Task: give the experimental result for Fe (Fm-3m, γ, for H).
Answer: activation energy of diffusion 42 kJ/mol

Q: What activation energy of diffusion has been measured for Mg2SiO4 (olivine, Ni-Mg interdiffusion, extrapolated to pure forsterite, for Ni, along c)?
A: 414 kJ/mol.